Values from experiment

When RbMnCl3 (P63/mmc, hexagonal) is measured, the Néel temperature is 94.6 K.

When YBa2Cu2.99Fe0.01O6.2 (upper transition, k=[1/2,1/2,0]; reorders at lower T) is measured, the Néel temperature is 420 K.

Researchers measured GdFeO3 (perovskite, rare-earth sublattice ordering, not Fe) and found that its Néel temperature is 2.2 K.

When GdB4 is measured, the Néel temperature is 42 K.